Values from experiment

formula	formation enthalpy (experimental) [kJ/mol]
LuI3 (298 K)	-556
VB (298 K)	-138.49
CdCl2 (trigonal)	-392
Fe3O4 (Fd-3m, magnetite, 298.15 K)	-1116.1
MgSO4(H2O)7 (298 K)	-3387
Al2O3(H2O)3 (P21/c, gibbsite, 298 K)	-2562.7
TaC (298 K)	-146.4
FeS (298 K)	-95.1
Nd(NO3)3(H2O)4 (tetrahydrate)	-2482.4
CoSb (γ)	-41.8
MgWO4	-1518
KHF2 (α, 298.15 K)	-931.23
CaTiSiO5 (sphene, 298.15 K)	-2596.6
PbO (yellow form, 298 K)	-218
CuF2(H2O)2 (monoclinic)	-1169
CrBr3 (trigonal)	-400
Cu2S (α, 298 K)	-80.115
SrS (cubic, 298 K)	-452.7
SbI3 (trigonal)	-98
Sm2(SeO4)3(H2O)8 (powder, 298.15 K)	-5395
Zn3P2 (298 K)	-165.3
NaVO3 (monoclinic)	-1145
Ga2Se3 (298 K)	-405.85
ZnS (cubic, 298 K)	-205.2
SiO2 (cristobalite, 298 K)	-908.4
MgTe (P63mc, wurtzite, 298 K)	-209.2
Cu2O (298 K)	-170
CeO2 (Fm-3m, C1 type, fluorite, 298 K)	-1089
BaUO4 (298 K)	-1988.2
Sb2O3 (valentinite, 298.15 K)	-708.6
Ag2Te (orthorhombic, 298 K)	-36
KBr (298 K)	-392.17